When MoOCl4 is measured, the formation enthalpy is -652.16 kJ/mol.

When PuF6 (298 K) is measured, the formation enthalpy is -1862 kJ/mol.

When NiCl2 (R-3m, CdCl2 type, 298 K) is measured, the formation enthalpy is -305 kJ/mol.

When MnTiO3 (298 K) is measured, the formation enthalpy is -1355.6 kJ/mol.

Researchers measured NaOH (298.15 K) and found that its formation enthalpy is -425.61 kJ/mol.

When Hf2Si is measured, the formation enthalpy is -188.3 kJ/mol.

Researchers measured P (red, relative to white phosphorus, 298 K) and found that its formation enthalpy is -17.489 kJ/mol.

When Zn(NO3)2 (298 K) is measured, the formation enthalpy is -482 kJ/mol.